Experiment gives PbS (Fm-3m, film, rock-salt, 2p1/2, for S) a core-level binding energy of 161.7 eV.

Experiments find that Ba (O2, for Ba) has a core-level binding energy of 17 eV.

Experiment gives FeS2 (S 2p, C 1s = 285 eV reference, for S) a core-level binding energy of 163.1 eV.

Experiment gives TiN (Ti 2p, for Ti) a core-level binding energy of 454.7 eV.

Experiment gives TiO2 (film, 2p3/2, coating on wood, for Ti) a core-level binding energy of 459 eV.

Experiment gives NaAlSi3O8 (albite, 2p, referenced to Si 2p at 102.0 eV, for Al) a core-level binding energy of 73.8 eV.

Experiment gives TiO2 (film, 1s, deconvoluted, mixed oxide scale on Ti-Al-N film oxidized at 850 C, for O) a core-level binding energy of 529.07 eV.

Experiment gives Eu2O3 (3d5/2, relative to vacuum level, for Eu) a core-level binding energy of 1141.3 eV.

Experiments find that Ir (4f5/2, for Ir) has a core-level binding energy of 63.6 eV.

Experiment gives Al2O3 (2p, C 1s = 285.0 eV reference, for Al) a core-level binding energy of 74.1 eV.

Experiments find that YBa2Cu3O7 (1s, O in Ba-O planes, fitted component, for O) has a core-level binding energy of 527.4 eV.

Experiment gives Ni (Ni 2p3/2, for Ni) a core-level binding energy of 853.1 eV.

Experiment gives Cs2WS4 (4f7/2, for W) a core-level binding energy of 35.9 eV.

Experiments find that Au (4f7/2, relative to Fermi level, for Au) has a core-level binding energy of 83.8 eV.

Experiments find that I (3d5/2, C 1s at 284.5 eV, for I) has a core-level binding energy of 619.3 eV.

Experiments find that TiO2 (film, 2p3/2, oxide on Ti worn at room temperature, possibly slightly substoichiometric, for Ti) has a core-level binding energy of 458.4 eV.

Experiment gives Fe (2p3/2, metal peak beneath thin passive film, for Fe) a core-level binding energy of 706.8 eV.

Experiments find that Ba0.9Sr0.1Mn0.7Cu0.3O3 (O 1s, lattice oxygen component, nominal composition, for O) has a core-level binding energy of 528.9 eV.

Experiment gives Y2O3 (3d5/2, for Y) a core-level binding energy of 157.1 eV.

Experiment gives Tl2O (4f5/2, C1s at 285.0 eV, for Tl) a core-level binding energy of 122.1 eV.

Experiment gives Pr6O11 (O 1s main peak, before sputtering, C 1s at 284.6 eV, for O) a core-level binding energy of 531.2 eV.

Experiment gives LaH2.2 (3d5/2, for La) a core-level binding energy of 837.1 eV.

Experiment gives ZnO (3p3/2, for Zn) a core-level binding energy of 88.8 eV.

Experiments find that YBa2Cu3O7 (orthorhombic, 4d5/2, for Ba) has a core-level binding energy of 87.2 eV.

Experiments find that AlF1.9(OH)1.1(H2O) (powder, 2s, charge reference C 1s 285 eV, for Al) has a core-level binding energy of 120.9 eV.

Experiments find that La2O3 (3d5/2 main line, relative to vacuum, for La) has a core-level binding energy of 840.9 eV.

Experiments find that CsPbBr3 (Pnma, orthorhombic perovskite, 3d5/2, for Cs) has a core-level binding energy of 723.6 eV.

Experiment gives Cu2ZnSn(S0.3Se0.7)4 (2p1/2, for Cu) a core-level binding energy of 952.9 eV.

Experiment gives Ni(OH)2 (β, 2p1/2, for Ni) a core-level binding energy of 873.8 eV.

Experiment gives Al2O3 (O 1s, average of database entries, for O) a core-level binding energy of 531 eV.

Experiment gives ZnS (film, Zn 2p3/2, relative to valence band maximum, for Zn) a core-level binding energy of 1020.2 eV.

Experiments find that LiNi0.78Co0.1Mn0.1Cr0.02O2 (2p3/2, fitted Cr3+ component, C 1s = 284.6 eV, for Cr) has a core-level binding energy of 575.7 eV.